| composition | electron affinity [eV], experimental |
|---|---|
| Cs3Bi (film, without oxygen treatment) | 1.3 |
| MgO | 1 |
| SiO2 (amorphous, film, thermally grown on Si) | 0.9 |
| AlN | 2.05 |
| ZnO ((000-1) face, clean surface) | 4.1 |
| RbI | 1.1 |
| SiC (4H) | 3.4 |